Values from experiment

By experiment, one obtains for GaP (F-43m, zincblende) a Knoop hardness of 964 kgf/mm².